composition	Néel temperature (measured) [K]
KNiF3 (Pm-3m, cubic perovskite)	246
Yb3Pt4 (zero field)	2.4
USb (Fm-3m, rocksalt)	218
Pb2Sr2PrCu3O8 (Pr sublattice ordering)	6
TbCo2Si2 (I4/mmm, ThCr2Si2 type)	46
MnCl2 (R-3m, CdCl2 type, zero field; second antiferromagnetic transition at 1.81 K)	1.96
UNi2Al3	4.5
TbH2.08	50
La0.5Ca0.5MnO3 (ferromagnetic to antiferromagnetic transition)	155
Cs2MnBr4(H2O)2	2.82
YBa2Cu3O6	410
GdNi2P2	10.5
BiCr0.9Ga0.1O3 (C2/c)	98
Fe0.3Co0.7Si (cubic, helimagnetic ordering (long-period helix))	8.8
Gd0.39Dy0.61	217
CrVO4 (CrVO4 type)	50
CsNiF3	2.61
K2MnF5(H2O) (canted spins, zero external field)	17.6
Ho0.2Tb0.8 (onset of helical order)	213
NiO (fcc)	520
TbCo2Si2	45
Pt3Fe (Pm-3m, L1_2 (Cu3Au type), ordered alloy)	170
ErCu2Si2	1.6
UN1.59 (α-U2N3+x)	94
Cs3MnCl5 (I4/mcm, Cs3CoCl5 type)	0.601
MnNb2O6 (Pbcn, columbite)	4.4
PrBa2Cu3O6.92 (Pr sublattice ordering)	19
TbAg2In (Fm-3m, L2_1 (Heusler))	8.3
Cr (incommensurate order)	312.7
ZnCr2Se4 (Fd-3m, spinel)	20
Ru2MnGe (L21)	316
K2NiF4	97.2